Values from experiment

## K3C60 (298 K)
Measured results
linear thermal expansion coefficient: 28 10⁻⁶/K

## Zn (in the basal plane, 75 K)
Measured results
linear thermal expansion coefficient: 0 10⁻⁶/K

## SrO (cubic, 923 to 1473 K)
Measured results
linear thermal expansion coefficient: 14 10⁻⁶/K

## Fe0.7325Al0.2675 (15 wt% Al, well-annealed, provisional value, 293 K)
Measured results
linear thermal expansion coefficient: 12 10⁻⁶/K

## (La0.55Sr0.45)0.95Mn0.5Ti0.5O3 (in air, oxygen content 3-δ, 923 to 1223 K)
Measured results
linear thermal expansion coefficient: 12 10⁻⁶/K

## V (280 K)
Measured results
linear thermal expansion coefficient: 7.8 10⁻⁶/K

## KNO3 (paraelectric, calcite type, along c, 423 K)
Measured results
linear thermal expansion coefficient: 243 10⁻⁶/K

## Zr (hcp)
Measured results
linear thermal expansion coefficient: 5.7 10⁻⁶/K

## SiC (hexagonal, along a)
Measured results
linear thermal expansion coefficient: 4.2 10⁻⁶/K

## ZrP2O7 (low-temperature form, mean linear, derived from measured expansion curve)
Measured results
linear thermal expansion coefficient: 12 10⁻⁶/K

## KAl11O17 (β-alumina, along c, 298 to 843 K)
Measured results
linear thermal expansion coefficient: 5.6 10⁻⁶/K

## PdTe2 (P-3m1, Cd(OH)2 (C6) type, along a, 293 to 847 K)
Measured results
linear thermal expansion coefficient: 12 10⁻⁶/K

## Pb (473 K)
Measured results
linear thermal expansion coefficient: 31 10⁻⁶/K

## SiO2 (quartz, along c, 500 K)
Measured results
linear thermal expansion coefficient: 11 10⁻⁶/K

## ZrN (ceramic)
Measured results
linear thermal expansion coefficient: 7 10⁻⁶/K

## ZrW2O8 (cubic, ultrafine material, average across the structural transition, 293 to 873 K)
Measured results
linear thermal expansion coefficient: -6.8 10⁻⁶/K